| formula | density [g/cm³], experimental |
|---|---|
| I2 (face-centred orthorhombic, calculated from unit cell dimensions, 298 K) | 4.93 |
| TaF5 | 4.981 |
| SO3 (298 K) | 2.29 |
| Ni2B (tetragonal, theoretical density) | 8.05 |